Experimental results

KBr (3s, for K) | measured | core-level binding energy 33 eV
Li2Si2O5 (amorphous, O 1s, bridging oxygen, pristine glass, for O) | measured | core-level binding energy 531.4 eV
NaI (3p1/2, relative to conduction band bottom, for I) | measured | core-level binding energy 931.9 eV
Fe (2p3/2, metallic iron, for Fe) | measured | core-level binding energy 707 eV
TiO2 (P42/mnm, rutile, 1s, lattice oxygen, approximate, for O) | measured | core-level binding energy 530.6 eV
MoSe2 (film, 3d, layer formed between CuInSe2 and Mo, for Se) | measured | core-level binding energy 54.5 eV
Bi2WO6 (powder, orthorhombic, 4f5/2, for W) | measured | core-level binding energy 37.4 eV
Sb2O3 (O 1s, average of database entries, for O) | measured | core-level binding energy 530 eV
Bi2WO6 (powder, orthorhombic, 4f5/2, calcined powder containing biomass carbon, for Bi) | measured | core-level binding energy 163.95 eV
Hf (3p3/2, for Hf) | measured | core-level binding energy 2107.6 eV
Sm (4d3/2, for Sm) | measured | core-level binding energy 137 eV
I (3d3/2, for I) | measured | core-level binding energy 631 eV